Tm4S3(Si2O7) (tetragonal structure) | experimental | unit cell a = 11.581 Å, c = 13.412 Å
MgLiBi (F-43m, C1_b (half-Heusler)) | experimental | unit cell a = 6.74 Å
K2UF6 (β2) | experimental | unit cell a = 6.54 Å, c = 4.04 Å
BaTi0.96Zr0.04O3 (Pm-3m, powder, cubic perovskite) | experimental | unit cell a = 4.017 Å
Bi2Mo3O12 (α, monoclinic) | experimental | unit cell a = 7.719 Å, b = 11.516 Å, c = 11.985 Å
Ca2SnAl2Si6O18(OH)2(H2O)2 (eakerite) | experimental | unit cell a = 15.829 Å, b = 7.721 Å, c = 7.438 Å
SrAl3(PO4)(SO4)(OH)6 (svanbergite) | experimental | unit cell a = 6.99 Å
NaWO3 (perovskite (E2_1), indexed as cubic perovskite type) | experimental | unit cell a = 3.84 Å
HoFeB4 (YCrB4 type, 298 K) | experimental | unit cell a = 5.871 Å, b = 11.36 Å, c = 3.391 Å
InGaZnO4 (R-3m, (1,1)-type) | experimental | unit cell a = 3.298 Å
Ni2P (as-cast multiphase sample, about 0.2 at.% Sn) | experimental | unit cell c = 3.391 Å
Ca2SiO4 (α') | experimental | unit cell a = 11.18 Å, b = 18.95 Å, c = 6.84 Å
AgBiSe2 (low-temperature hP12) | experimental | unit cell a = 4.18 Å, c = 19.67 Å
Nb3Sn (Pm-3n, beta-W type, constant across 50-90 at.% Nb samples) | experimental | unit cell a = 5.291 Å
BaO | experimental | unit cell a = 5.524 Å
H3PO3 (orthorhombic, 8 molecules per cell) | experimental | unit cell a = 7.257 Å, b = 12.044 Å, c = 6.845 Å
K2NH(SO3)2 (monoclinic) | experimental | unit cell a = 12.43 Å, b = 7.46 Å, c = 7.18 Å
Mg2Pb (Fm-3m, antifluorite, 298 K) | experimental | unit cell a = 6.836 Å
Ba3Mn6Se(GeSe4)4(H2O)30 (rhombohedral) | experimental | unit cell a = 20.463 Å, c = 25.119 Å
UFe2Th2 (T phase, orthorhombic) | experimental | unit cell a = 5.95 Å, b = 3.85 Å, c = 9.67 Å
AlF3(H2O)3 (P4/nnc, rosenbergite, tetragonal high-temperature form) | experimental | unit cell a = 7.721 Å, c = 7.298 Å
PbS (galena) | experimental | unit cell a = 5.94 Å
C16.6ZnCl2 (stage 3 graphite intercalation compound, c-axis identity period (layer repeat)) | experimental | unit cell c = 16.29 Å
La (Fm-3m, β (fcc), 99.6% pure) | experimental | unit cell a = 5.307 Å